Experimental results

compound, source, diffusion coefficient [cm²/s]
"Li0.436Ga0.564 (β, 43.6 at.% Li, for Li, 298 K)", experimental, 2.4e-07